When Ba0.917Ca0.083TiO3 (ceramic, tetragonal perovskite) is measured, the ferroelectric Curie temperature is 115 °C.
Researchers measured Pb0.93La0.07(Zr0.65Ti0.35)0.9825O3 (film, polycrystalline, RF sputtered, target composition) and found that its ferroelectric Curie temperature is 170 °C.
When PbZr0.3954Ti0.450Nb0.1031Zn0.0181Mn0.0334O3 (ceramic, perovskite) is measured, the ferroelectric Curie temperature is 316 °C.
Researchers measured BaTiO3 (film, 300 nm film on LaNiO3-buffered Si, compressive strain, broad frequency-dependent maximum, approximate) and found that its ferroelectric Curie temperature is 108 °C.
Researchers measured Bi3TiNbO9 (Aurivillius (bismuth layer structure), approximate) and found that its ferroelectric Curie temperature is 940 °C.
When (KNbO3)0.32(LiNbO3)0.16(BaNb2O6)0.52 (TPTB (tungsten bronze type)) is measured, the ferroelectric Curie temperature is 480 °C.
Researchers measured K0.5Na0.5NbO3 (ceramic, orthorhombic, sintered at 1080 C) and found that its ferroelectric Curie temperature is 419 °C.
Researchers measured LiNbO3 (R3c, approximate) and found that its ferroelectric Curie temperature is 1150 °C.
Researchers measured (K0.5Na0.5NbO3)0.948(LiSbO3)0.052 and found that its ferroelectric Curie temperature is 385 °C.
Researchers measured Ba0.89Sr0.11TiO3 (ceramic, approximate, donor-doped semiconducting ceramic) and found that its ferroelectric Curie temperature is 80 °C.
Researchers measured PbTiO3 (ceramic) and found that its ferroelectric Curie temperature is 460 °C.
When NaNH4SO4(H2O)2 (lecontite) is measured, the ferroelectric Curie temperature is -172 °C.
Researchers measured Na0.5Bi0.5TiO3 (ceramic, perovskite, relaxor, diffuse phase transition) and found that its ferroelectric Curie temperature is 320 °C.
When K0.5Bi0.5TiO3 (ceramic, perovskite, relaxor, permittivity maximum at 1 MHz, 94% dense) is measured, the ferroelectric Curie temperature is 384 °C.
Researchers measured Pb2FeNbO6 (perovskite) and found that its ferroelectric Curie temperature is 112 °C.
Researchers measured BaTi0.96Fe0.04O3 (P4mm, ceramic, tetragonal perovskite) and found that its ferroelectric Curie temperature is 118 °C.